Values from experiment

Sr(Ga0.5Os0.5)O3 (perovskite-type) | experimental | density 7.375 g/cm³
Ac2O3 (hexagonal La2O3 type) | experimental | density 9.19 g/cm³
Al2O3 (corundum) | experimental | density 3.98 g/cm³
CrBr2 (C2/m, monoclinic, from X-ray cell) | experimental | density 4.37 g/cm³
CdAl2S4 (tetragonal, experimental) | experimental | density 3.04 g/cm³
FeS | experimental | density 4.77 g/cm³
SiO2 (amorphous) | experimental | density 2.16 g/cm³
Cu (commercial grade, 293 K) | experimental | density 8.93 g/cm³
Li2CO3 (298 K) | experimental | density 2.111 g/cm³
ZrO2 (fused material) | experimental | density 5.8 g/cm³
Mg1.89Fe0.11SiO4 (Pnma, forsterite, X-ray density, 293 K) | experimental | density 3.299 g/cm³
K2SO4 (printed as relative density) | experimental | density 2.662 g/cm³